Experiment gives Ge (transverse, 4 K) an electron mass of 0.082 m_e.